formula	Young's modulus (experimental) [GPa]
Al2O3	376